Laboratory data

compound, source, Young's modulus [GPa]
"Nd (α, 298 K)", experimental, 41.4
"LiYF4 (I41/a, scheelite, Nd-doped)", experimental, 75
"Ni76P24 (amorphous, electrodeposited, 298 K)", experimental, 95
Nd (derived from other measured elastic data), experimental, 37.9
"SiC (amorphous, film, hydrogen-free, approximate value, Si fraction about 0.5)", experimental, 240
"RuSc (Pm-3m, B2)", experimental, 155
"Al2O3 (sapphire, whisker)", experimental, 430
"Au (Fm-3m, fcc)", experimental, 78.6
"Fe (bcc, along [111], 298 K)", experimental, 273.03
"InP (F-43m, zincblende, derived from measured elastic constants, along [111], 300 K)", experimental, 110
"Si3N4 (film, sputtered)", experimental, 130
"U (polycrystal, alpha, 297 K)", experimental, 193
"Pd77.5Cu6Si16.5 (amorphous, metallic glass)", experimental, 88.2
"C (Fd-3m, diamond, isotropic average, indenter material)", experimental, 1141
"B4C (ceramic, hot pressed)", experimental, 436
W2C (hexagonal), experimental, 421
MoBe12 (1644 K), experimental, 82.7
"SiC (P63mc, 6H, 293 to 1273 K)", experimental, 363
Cu (cold-drawn), experimental, 126
"ZnO (1/s11 at constant electric field, along a)", experimental, 127
Be (commercial substrate grade), experimental, 289
"Tm (hexagonal, 298 K)", experimental, 75.4
"Al2O3 (ceramic, representative value for bearing-grade ceramic)", experimental, 340
"Ni0.51Ti0.49 (polycrystal, austenite, uniaxial loading, strain up to 0.001, 315 K)", experimental, 67.3
"C60 (3D-polymerized fullerite, ultrahard, quenched after synthesis at 13 GPa and 1770 K)", experimental, 680
"Cd (polycrystal, cast block, average over directions)", experimental, 69.3
"AlN (ceramic, hot pressed, 973 K)", experimental, 343
SiC (300 K), experimental, 448
"Nb (Im-3m, polycrystal, bcc, recrystallised sheet, 1173 K)", experimental, 110
Cu (along [110]), experimental, 135
Ta (grade Ta-GS), experimental, 180
"Al2O3 (whisker, along its length)", experimental, 427